Measured properties

| formula | density [g/cm³], experimental |
|---|---|
| Cu(UO2)2(PO4)2(H2O)8 (torbernite) | 3.22 |
| Ca(BrO3)2(H2O) (monoclinic) | 3.33 |
| HgO (Pnma, montroydite, X-ray density) | 11.209 |
| Na5Al3F14 (chiolite) | 2.99 |
| CoO (Fm-3m, halite, calculated from molar volume) | 6.45 |
| Er3Al5O12 (Ia-3d, garnet) | 6.36 |
| Ni2SnZr (Fm-3m, powder, MnCu2Al type (Heusler), X-ray density) | 8.82 |
| CdSb (orthorhombic) | 6.91 |